Experimental results

U (Im-3m, γ (bcc), high-temperature linear part of Arrhenius plot, for Nb) by measurement -> activation energy of diffusion 39.65 kcal/mol
Nb (for Co, 1347 to 2173 K) by measurement -> activation energy of diffusion 61.43 kcal/mol
Pb (for Pb) by measurement -> activation energy of diffusion 24 kcal/mol
Pb0.66Tl0.34 (for Tl, 480 to 598 K) by measurement -> activation energy of diffusion 23.12 kcal/mol